| formula | defect level above the valence band [eV], experimental |
|---|---|
| Ge (for Au) | 0.16 |
| Si (hole trap, after annealing at 225 C, for vacancy-Fe-vacancy complex (VFeV)) | 0.34 |
| ZnSe (single donor (0/+), for Ni) | 0.16 |
| Si (labelled D (electron trap), implanted impurity, for K) | 0.35 |
| GaAs (acceptor, neutral to singly ionized (0/-), substitutional Ga site, for Cu) | 0.14 |
| GaP (F-43m, acceptor, for Cu) | 0.53 |
| GaN (acceptor, n-type, 2 MeV electron irradiated at 4.2 K, proposed identity, for Ga vacancy) | 0.9 |
| Si (bistable, for cobalt-hydrogen complex CoH) | 0.22 |
| Ge (acceptor, second level, substitutional, for Cu) | 0.33 |
| Si (electron-irradiated, for boron-related defect) | 0.43 |
| Si (donor, assignment to isolated Co disputed, for Co) | 0.4 |
| Ge (acceptor, for Hg) | 0.087 |
| C (Fd-3m, diamond, acceptor, substitutional, for B) | 0.37 |
| Si (charge transition (+/0), 20 MeV Br ion irradiated, approximate, for interstitial carbon-interstitial oxygen pair (CiOi)) | 0.36 |
| SiC (R3m, 15R, acceptor, one of several inequivalent sites, for Al) | 0.221 |
| Si (Pt level nearest to midgap, for Pt) | 0.32 |